Reported measurements

| formula | refractive index, measured |
|---|---|
| KFe(SO4)2(H2O) (P21/m, at 589 nm, krausite, least principal value) | 1.6 |
| KFe(SO4)2 (C2/m, at 589 nm, yavapaiite, greatest principal value) | 1.7 |
| NaCl (Fm-3m, at 884 nm, rock salt) | 1.5 |
| LiGaO2 (at 500 nm, orthorhombic, middle principal value) | 1.8 |
| Zn (at 592 nm, along c) | 1.3 |
| CaMnSiO4 (Pnma, at 589 nm, glaucochroite, least principal value) | 1.7 |
| SiO2 (amorphous, at 599600 nm, at 0.5 THz) | 2 |
| BaTiSi3O9 (at 589 nm, benitoite, least principal value) | 1.8 |
| GaP (at 2500 nm) | 3 |
| Lu3Al5O12 (ceramic) | 1.8 |
| Er3Al5O12 (at 589 nm) | 1.9 |
| GaP (at 600 nm) | 3.3 |